- ScRh (Pm-3m, CsCl type): unit cell (measured) a = 3.204 Å
- MnTa2O6 (columbite): unit cell (measured) a = 14.454 Å
- DyIn3S6 (orthorhombic): unit cell (measured) a = 3.92 Å, b = 11.69 Å, c = 21.14 Å
- La1.8Sr0.2CuO4 (I4/mmm, K2NiF4 type, tetragonal): unit cell (measured) a = 3.78 Å, c = 13.23 Å